Measured properties

Experiments find that LiTaO3 (at 633 nm, r13, low frequency, unclamped) has a Pockels coefficient of 8.4 pm/V.